Experimental results

[measured] LiF (Fm-3m, rocksalt, isothermal, from compiled compressibilities, 298 K): bulk modulus = 67 GPa
[measured] Mg2SiO4 (Fd-3m, spinel, isotropic aggregate (VRH), 298 K): bulk modulus = 184 GPa
[measured] Fe0.941O (wüstite, isothermal, pressure derivative assumed 4): bulk modulus = 154 GPa
[measured] Hg (rhombohedral): bulk modulus = 32 GPa
[measured] CO (Pa-3, α, low-temperature limit): bulk modulus = 2.5 GPa
[measured] SiO2 (amorphous, fused silica): bulk modulus = 37 GPa
[measured] Ti2O3: bulk modulus = 208 GPa
[measured] NaBH4 (cubic): bulk modulus = 15 GPa